Laboratory data

In the laboratory, Cu3TaSe4 (P-43m, sulvanite) shows a band gap of 2.35 eV.